Experimental results

| compound | melting point [°C], measured |
|---|---|
| S (monoclinic, to pure S-lambda liquid) | 119.2 |